Experimental results

Task: give the experimental result for TaSi2 (P6222, C40).
Answer: density 9140 kg/m³

Task: give the experimental result for SiC (ceramic, typical technical ceramic).
Answer: density 3210 kg/m³

Q: What density has been measured for Zn (293 K)?
A: 7133 kg/m³.

Q: What density has been measured for Pb (150 K)?
A: 11520 kg/m³.

Q: What density has been measured for Zn (cast, 293 K)?
A: 7142 kg/m³.

Q: What density has been measured for Zr (polycrystal, 1000 K)?
A: 6420 kg/m³.

Task: give the experimental result for Gd2Ti2O7 (Fd-3m).
Answer: density 6660 kg/m³

Q: What density has been measured for Pb10(OH)6O(CO3)6 (plumbonacrite, hexagonal)?
A: 7070 kg/m³.